Experiment gives Zn (298 K) a Young's modulus of 103 GPa.